HgS (cinnabar, along c, 298 K) by measurement -> static permittivity 32.5
Ge (Fd-3m, diamond) by measurement -> static permittivity 15.7
BeO (ceramic, 99.5% BeO, density 2.87 g/cm3, at 10 GHz) by measurement -> static permittivity 6.6
CdS (n-type) by measurement -> static permittivity 8
SrTiO3 (film, MOCVD film in Ru/SrTiO3/Ru capacitor) by measurement -> static permittivity 100
Ta2O5 (film) by measurement -> static permittivity 20.3
SrTiO3 (film, 50 nm thin ALD film, reduced by thickness) by measurement -> static permittivity 100
KN3 by measurement -> static permittivity 6.9
Ca0.50Pb0.50TiO3 (film, approximate, ~80 nm thick polycrystalline film, 298 K) by measurement -> static permittivity 525
KAlSi3O8 (adularia, at 0.25 to 1 m wavelength, along principal axis II in the ac plane, perpendicular to axis I) by measurement -> static permittivity 4.54
CdS (unclamped, at 10 kHz, along c, 298 K) by measurement -> static permittivity 10.33
Ba0.95Sr0.05Zn0.3167Ga0.025Ta0.6583O3 (ceramic, microwave frequency, sintered 1525 C, annealed 1275 C) by measurement -> static permittivity 29
Li2MgTiO4 (ceramic, microwave frequency) by measurement -> static permittivity 17.25
Ca3Al2Si3O12 (grossularite garnet) by measurement -> static permittivity 7.6
CdTe by measurement -> static permittivity 9.65
TlCl (at 1 to 100 kHz, 293 K) by measurement -> static permittivity 32.2